- Fe2O3 (γ, against bcc Fe; B site, for Fe, 300 K): isomer shift (experimental) 0.4 mm/s
- Fe0.875S (monoclinic pyrrhotite, relative to metallic iron; 251 kG site, 31% of Fe, for Fe, 298 K): isomer shift (experimental) 0.66 mm/s
- Eu3Fe5O12 (garnet, 153Eu 103-keV transition, relative to Eu2O3, for Eu, 4.2 K): isomer shift (experimental) 0.42 mm/s
- Fe2TiO5 (Cmcm, pseudobrookite, relative to stainless steel, for Fe, 300 K): isomer shift (experimental) 0.48 mm/s